Values from experiment

Q: What Seebeck coefficient has been measured for PbTe (polycrystal, 5.1e+18 carriers per cm³, p-type, Ag-doped, spark plasma sintered, 100 nm to 1 um grains, 95% dense, 298 K)?
A: 198 μV/K.

Task: give the experimental result for Al69.7Ni20.3Co10 (decagonal quasicrystal, along c, 298 K).
Answer: Seebeck coefficient 1.9 μV/K